Values from experiment

Cs2SO4 (Pnma, at 589 nm, orthorhombic, greatest principal value) was studied experimentally, and its refractive index equals 1.6.